Experimental results

## NiAsS (gersdorffite)
Measured results
unit cell: a = 5.72 Å

## Ba3BP3O12 (orthorhombic)
Measured results
unit cell: a = 7.09 Å

## Ca3Cr2(SiO4)3 (uvarovite)
Measured results
unit cell: a = 12.01 Å

## SiO2 (low-tridymite, hexagonal supercell, 864 SiO2 per cell)
Measured results
unit cell: a = 30.08 Å, c = 49.08 Å